Experimental results

[experimental] Pr2Fe14B (8j2 site, for Fe, 298 K): quadrupole splitting = 0.32 mm/s